Experimental results

composition	optical gap (experimental) [eV]
InP	1.35
CdAs2 (E parallel to c, apparent absorption edge, polarized optical absorption, along c)	1.0
CdTe (film, cubic, CdCl2 treated, electroplated at 75 C, Tauc plot)	1.49
Bi2MoO6 (indirect-gap Tauc analysis, UV-Vis DRS Tauc plot)	2.77